Values from experiment

La1.85Sr0.15CuO4 (resistive midpoint) was studied experimentally, and its superconducting temperature equals 38 K.

YBa2Cu3O7 (Y123, approximate, slightly oxygen deficient) was studied experimentally, and its superconducting temperature equals 90 K.

As measured, Mo6Se8 (Chevrel phase) is found to have a superconducting temperature of 6.3 K.

HgBa2Ca2Cu3O8 (optimal hole doping, oxygen content 8+x) was studied experimentally, and its superconducting temperature equals 133 K.

UPt3 (hcp) was studied experimentally, and its superconducting temperature equals 0.54 K.

BSr2Ca2Cu3O9 (B-1223, highest reported, ideal formula) was studied experimentally, and its superconducting temperature equals 75 K.

As measured, Bi2Sr2CaCu2O8 (nominal composition) is found to have a superconducting temperature of 84 K.

Zr70Pd30 (amorphous, metallic glass) was studied experimentally, and its superconducting temperature equals 2.4 K.